| composition | diffusion prefactor D0 [cm²/s], experimental |
|---|---|
| Fe (fcc, for H) | 0.0063 |